Kr (solid, sublimation energy at 0 K, 0 K) | measured | cohesive energy 0.11 eV per atom
Mg (heat of sublimation at 0 K, 0 K) | measured | cohesive energy 1.5112 eV per atom
InN (P63mc, wurtzite) | measured | cohesive energy 3.99 eV per atom
Au | measured | cohesive energy 3.58 eV per atom
Pb3O4 (tetragonal, 0 K) | measured | cohesive energy 3.3927 eV per atom
Fe0.947O (cubic, 0 K) | measured | cohesive energy 4.8239 eV per atom
W (bcc, sublimation enthalpy, 298 K) | measured | cohesive energy 8.73 eV per atom
PtBr4 | measured | cohesive energy 2.43 eV per atom
YCl3 | measured | cohesive energy 4.64 eV per atom
InAs (atomisation enthalpy) | measured | cohesive energy 3.13 eV per atom
InSb | measured | cohesive energy 2.8 eV per atom
HgTe | measured | cohesive energy 1.65 eV per atom
Pd (sublimation energy) | measured | cohesive energy 4.08 eV per atom
GaAs | measured | cohesive energy 3.26 eV per atom
FeS2 (marcasite) | measured | cohesive energy 3.92 eV per atom
I (standard enthalpy of atomization, not 0 K, 298 K) | measured | cohesive energy 1.11 eV per atom